Values from experiment

Te (polycrystal, 298 K) by measurement -> Young's modulus 47.1 GPa
HfC by measurement -> Young's modulus 552 GPa
Pd0.9286Al0.0345Ru0.0369 (polycrystal, fcc solid solution, annealed) by measurement -> Young's modulus 145 GPa
PbTe (300 K) by measurement -> Young's modulus 54.1 GPa
Sn (polycrystal, self annealed, fine grained, 298 K) by measurement -> Young's modulus 44.3 GPa
Al2O3 (R-3c, polycrystal, corundum, 773 K) by measurement -> Young's modulus 389 GPa
Ni (Fm-3m, fcc, along [100]) by measurement -> Young's modulus 138 GPa
H2O (ice) by measurement -> Young's modulus 9.807 GPa
Cd (P63/mmc, hexagonal close-packed) by measurement -> Young's modulus 62.3 GPa
C (amorphous, film, a-C, magnetron sputtered) by measurement -> Young's modulus 130 GPa
SiO2 (amorphous, film, derived from measured sound velocities and density) by measurement -> Young's modulus 71.6 GPa
Al2O3 (ceramic, purity above 99.8 wt%, grain size 3-6 um) by measurement -> Young's modulus 380 GPa